Experimental results

ZnTb6Si2S14 (hexagonal) was studied experimentally, and its unit cell equals a = 9.768 Å, c = 5.6 Å.